## Zn (hexagonal)
Lab-measured results
heat of fusion: 7.38 kJ/mol

## Na4SiO4
Lab-measured results
heat of fusion: 57.74 kJ/mol

## KCl (internal energy change on fusion, 1045 K)
Lab-measured results
heat of fusion: 25.5 kJ/mol

## Kr (solid)
Lab-measured results
heat of fusion: 1.637 kJ/mol

## H3BO3
Lab-measured results
heat of fusion: 22.3 kJ/mol

## Fe (Im-3m, bcc)
Lab-measured results
heat of fusion: 13.8 kJ/mol

## P4O10 (α)
Lab-measured results
heat of fusion: 71.46 kJ/mol

## B2O3
Lab-measured results
heat of fusion: 24.06 kJ/mol

## MgSO4 (I)
Lab-measured results
heat of fusion: 14.6 kJ/mol

## WCl6
Lab-measured results
heat of fusion: 7.7 kJ/mol